Measured properties

- Mg (polycrystal, 98.5% purity, hot extruded at 350 C, microhardness): Vickers hardness (measured) 47 kgf/mm²
- Ag0.928Cd0.072 (annealed, approximate): Vickers hardness (measured) 32 kgf/mm²
- Ni (film, electrodeposited from fluoborate bath): Vickers hardness (measured) 183 kgf/mm²
- ZrC: Vickers hardness (measured) 2900 kgf/mm²
- GaP (F-43m, sphalerite, 50 g load, square pyramid): Vickers hardness (measured) 940 kgf/mm²
- Nb0.98Rh0.02 (77 K): Vickers hardness (measured) 297 kgf/mm²
- Ni (film, electrodeposited, fluoborate bath): Vickers hardness (measured) 183 kgf/mm²
- SiC (ceramic, 97-98% pure, with 2-3 wt% Al2O3): Vickers hardness (measured) 3000 kgf/mm²
- C (film, diamond-like carbon): Vickers hardness (measured) 3600 kgf/mm²
- KBr (Fm-3m, NaCl type): Vickers hardness (measured) 10 kgf/mm²
- FeZn7 (δ1, HV0.05, top of δ1 layer in hot-dip galvanized coating): Vickers hardness (measured) 263 kgf/mm²
- Be (sintered): Vickers hardness (measured) 320 kgf/mm²
- V (bcc, 293 K): Vickers hardness (measured) 165 kgf/mm²
- Fe3C (cementite): Vickers hardness (measured) 750 kgf/mm²
- BN (polycrystal, cubic, 25 kg load, approximate, translucent sintered body): Vickers hardness (measured) 7000 kgf/mm²
- C (Fd-3m, diamond): Vickers hardness (measured) 6500 kgf/mm²
- FeAs2 (loellingite, parallel to elongation): Vickers hardness (measured) 825 kgf/mm²
- Cu5FeS4 (Pbca, bornite, 100 g load): Vickers hardness (measured) 92 kgf/mm²
- Fe3O4 (magnetite, oxide scale on steel): Vickers hardness (measured) 580 kgf/mm²
- Pb2Ag3Sb3S8 (diaphorite, 20 g load): Vickers hardness (measured) 200 kgf/mm²
- Pt (annealed, pure): Vickers hardness (measured) 37 kgf/mm²
- NaBrO3: Vickers hardness (measured) 136 kgf/mm²
- Al2O3 (ceramic, 99.1-99.6% purity, density 3.90-3.95 g/cm3): Vickers hardness (measured) 1800 kgf/mm²
- Ti27.1Al12.4Zr1.7Nb9.7N49.1 (Fm-3m, film, NaCl type, arc ion plated on high-speed steel, -100 V bias): Vickers hardness (measured) 3010 kgf/mm²